Reported measurements

Task: give the experimental result for AlN (ceramic, at 92.9 GHz, 298 K).
Answer: static permittivity 8.29

Task: give the experimental result for Ba6Ti2Nb8O30 (tetragonal tungsten bronze, at 10 kHz, along c, 298 K).
Answer: static permittivity 209

Q: What static permittivity has been measured for La(Co0.5Ti0.5)O3 (P21/c, ceramic, monoclinic perovskite, at microwave frequencies)?
A: 30.

Task: give the experimental result for ZnTe (unclamped).
Answer: static permittivity 10.1